Laboratory data

U (polycrystal, alpha, 573 K) was studied experimentally, and its Young's modulus equals 161 GPa.

As measured, Pd (fcc) is found to have a Young's modulus of 123 GPa.

Si ((001) face, indentation modulus, along [001]) was studied experimentally, and its Young's modulus equals 146 GPa.

As measured, SiO2 (amorphous, film, thermal oxide) is found to have a Young's modulus of 69 GPa.

As measured, Cu (approximate typical value) is found to have a Young's modulus of 130 GPa.

As measured, Al2O3 (ceramic, 0-5% porosity, 294 K) is found to have a Young's modulus of 365 GPa.

Al2O3 (ceramic, grain size 10-12 microns) was studied experimentally, and its Young's modulus equals 352 GPa.

As measured, Cu (approximate rounded engineering value) is found to have a Young's modulus of 120 GPa.

As measured, Ni (approximate, at constant magnetic field) is found to have a Young's modulus of 200 GPa.

Ta (film, thin-film value used as simulation input) was studied experimentally, and its Young's modulus equals 185.7 GPa.

As measured, SiC (ceramic, reaction sintered, 1473 K) is found to have a Young's modulus of 352 GPa.

As measured, Gd9(SiO4)6O1.5 (P63/m, oxyapatite) is found to have a Young's modulus of 152 GPa.

As measured, Al2O3 (ceramic, 99.5% pure, dense) is found to have a Young's modulus of 350 GPa.

BeO (ceramic, axial, c-axis textured extruded body, extrapolated to zero porosity, 295 K) was studied experimentally, and its Young's modulus equals 416 GPa.

As measured, NaCl (whisker) is found to have a Young's modulus of 43.4 GPa.

As measured, Ru (hcp) is found to have a Young's modulus of 440 GPa.

Au5Sn (R3, ζ', bulk specimen) was studied experimentally, and its Young's modulus equals 62 GPa.

Zr was studied experimentally, and its Young's modulus equals 98.1 GPa.

As measured, Be (wire) is found to have a Young's modulus of 310 GPa.

As measured, Si3N4 (ceramic, hot pressed, about 1% Mg and Fe impurities, stress perpendicular to pressing direction, 1473 K) is found to have a Young's modulus of 255 GPa.

As measured, Cu (polycrystal, wire, no electric current) is found to have a Young's modulus of 111.64 GPa.

Al2O3 (whisker, along its axis) was studied experimentally, and its Young's modulus equals 425.3 GPa.

Mn (α) was studied experimentally, and its Young's modulus equals 198 GPa.

ZrO2 (ceramic, extrapolated to zero porosity, 298 K) was studied experimentally, and its Young's modulus equals 249 GPa.

As measured, SiC (ceramic, 1273 K) is found to have a Young's modulus of 392 GPa.

As measured, WC (293 K) is found to have a Young's modulus of 722 GPa.

Al2O3 (ceramic, sintered grade, density 3.9 g/cm3) was studied experimentally, and its Young's modulus equals 343.4 GPa.

NbC0.97 (ceramic, hot-pressed, extrapolated to zero porosity, 298 K) was studied experimentally, and its Young's modulus equals 510 GPa.

As measured, U (α, minimum over directions, along [010]) is found to have a Young's modulus of 147.1 GPa.

Si3N4 (ceramic, pressureless sintered, density 3.08 g/cm3) was studied experimentally, and its Young's modulus equals 230 GPa.

As measured, Be2C (fibre, tensile modulus) is found to have a Young's modulus of 310 GPa.

SiC (P63mc, 6H, 293 to 1273 K) was studied experimentally, and its Young's modulus equals 363 GPa.